Laboratory data

[measured] Si ((111) face): nanoindentation hardness = 11.2 GPa
[measured] Si (film, crystalline film): nanoindentation hardness = 10.4 GPa